When SnTe (Fm-3m, cubic NaCl, 3-D Debye fit to heat capacity, 50 K to room temperature, calorimetric) is measured, the Debye temperature is 175 K.
When C (graphite, low-temperature limit, calorimetric) is measured, the Debye temperature is 413 K.
Researchers measured HfNbTaTiV (Im-3m, bcc, calorimetric) and found that its Debye temperature is 225 K.
When Tl2Ba2CuO6 (polycrystal, Tl-2201, low-temperature limit, calorimetric) is measured, the Debye temperature is 238 K.